Table 5. Band gap of some solids
Material	Eg (eV)
scandium tribromide (ScBr₃)	3.5
B₁₂Sc	0